Reported measurements

compound	Curie temperature (experimental) [°C]
MnBi (P63/mmc, film, NiAs type, on heating; magnetization recovers at 345 C on cooling)	360
Fe79Si11B10 (amorphous, melt-spun ribbon, heated at 10 K/min)	410
Fe7S8 (monoclinic pyrrhotite)	320
Fe2.32Ti0.68O4	80
Co49Fe49V2	980